Experimental results

- Ta (below 200 K, for H): diffusion prefactor D0 (experimental) 2e-06 cm²/s
- Ti (β, chemical diffusion, 2 at% Pu, for Pu, 1173 to 1373 K): diffusion prefactor D0 (experimental) 0.00094 cm²/s
- Fe (α and δ, single crystals and polycrystals, for Co, 1040 to 1794 K): diffusion prefactor D0 (experimental) 6.38 cm²/s
- SiO2 (amorphous, for B): diffusion prefactor D0 (experimental) 0.00036 cm²/s
- Cu (initial alloy 15-21 at% Al, for Al, 773 to 1123 K): diffusion prefactor D0 (experimental) 0.071 cm²/s
- TiC0.97 (for Ti, 2073 to 2473 K): diffusion prefactor D0 (experimental) 44000 cm²/s
- Si (for As): diffusion prefactor D0 (experimental) 0.55 cm²/s
- ZrSiO4 (I41/amd, zircon, natural zircon, intermediate radiation damage, mean of 11 specimens, for He): diffusion prefactor D0 (experimental) 0.172 cm²/s
- CdTe (Te saturation, for In, 773 to 1073 K): diffusion prefactor D0 (experimental) 0.000322 cm²/s
- Fe (ferrite (α, bcc), ferromagnetic state, for Fe): diffusion prefactor D0 (experimental) 0.5 cm²/s
- Ge (interstitial, for Cu, 773 K): diffusion prefactor D0 (experimental) 0.004 cm²/s
- Zr0.84Ca0.16O1.84 (polycrystal, in H2, for Zr, 1973 to 2423 K): diffusion prefactor D0 (experimental) 0.035 cm²/s